It takes 1.0 eV to lift an electron across the bandgap of rubidium antimonide (Rb3Sb).

It takes 1.95 eV to lift an electron across the bandgap of RbCuTeS3.

Eg(Rb2Hg6S7) = 1.55 eV.

RbTaGeS5 (Eg = 1.92 eV) is a semiconductor.